Values from experiment

[lab-measured] Sb2Te3 (R-3m, rhombohedral, optical absorption, 300 K): optical gap = 0.3 eV
[lab-measured] Cu2O (film, 5 wt% Fe-doped, SILAR-grown): optical gap = 2.45 eV
[lab-measured] AgGaGe2Se6 (150 K): optical gap = 2.29 eV
[lab-measured] Si (Fd-3m, powder, type II clathrate, guest-free Si136, approximate value, reflectance and transmission): optical gap = 1.9 eV
[lab-measured] CuIn0.74Ga0.26Se2 (film, grown by electrodeposition): optical gap = 1.13 eV
[lab-measured] Bi2Te2.1Se0.9 (tetradymite, optical absorption edge): optical gap = 0.31 eV
[lab-measured] Fe2TiO5 (powder, heat-treated at 1300 °C for 2 h, UV-Vis absorption cut-off): optical gap = 1.77 eV
[lab-measured] ZnS (film, direct Tauc plot, transmittance): optical gap = 3.65 eV
[lab-measured] C (amorphous, film, diamond-like carbon, magnetron sputtered at 1000 W): optical gap = 1.63 eV
[lab-measured] CdS (film, cubic, as deposited by chemical bath, about 60 nm thick, UV-visible transmission): optical gap = 2.44 eV
[lab-measured] CuGaSe2 (film, co-evaporated, Cu:Ga:Se = 25.2:24.6:50.2): optical gap = 1.66 eV
[lab-measured] CdS (P63mc, wurtzite): optical gap = 2.41 eV